Measured properties

Experiment gives CF0.237 (fluorine-intercalated graphite, 300 K) a heat capacity of 13 J/(mol K).